Reported measurements

## U (α, annealed 10 min at 600 C, 298 K)
Lab-measured results
resistivity: 25 μΩ cm

## In0.22Pb0.78 (298 K)
Lab-measured results
resistivity: 31 μΩ cm